Ca₂SnS₄ has a 2.32 eV band gap.

CaHg₃ is a metallic conductor, and has no band gap.

What is the band gap of Ca₄Al₂O₆Fe₂As₂? It has none, as it is a metal.

For CaCl₂, the band gap is about 10.5 eV.